Measured properties

| composition | cohesive energy [kcal/mol], lab-measured |
|---|---|
| Sn (β, sublimation enthalpy at 298 K, 298 K) | 70 |
| C (enthalpy of formation of gaseous atoms at 298 K, 298 K) | 170.9 |
| VB2 (derived from formation enthalpy at 298 K) | 438.2 |
| Mo (heat of atomization at 25 C, 298 K) | 157 |
| Bi (heat of atomization at 300 K or melting point, whichever lower) | 50 |
| Ag (heat of sublimation) | 68.3 |
| K (Im-3m, bcc, latent heat of sublimation) | 21.5 |
| Fe (sublimation enthalpy at 298 K, 298 K) | 99.8 |